Laboratory data

Task: give the experimental result for ZnO ((0001) face, low-defect crystal, oxygen plasma cleaned in vacuum, ideality factor 1.2, with Au).
Answer: Schottky barrier for electrons 0.81 eV

Q: What Schottky barrier for electrons has been measured for GaP (n-type, chemically etched surface, with Cr, 300 K)?
A: 1.2 eV.